Experimental results

composition, source, elastic constant C16 [GPa]
PbMoO4 (tetragonal), experimental, 13.6
"FeSO4(H2O)7 (monoclinic, unique axis along z)", experimental, -2
"PbMoO4 (wulfenite, 298 K)", experimental, -13.6
NaBi(MoO4)2 (scheelite type), experimental, -11.33
"CaMoO4 (tetragonal, 298 K)", experimental, -14.2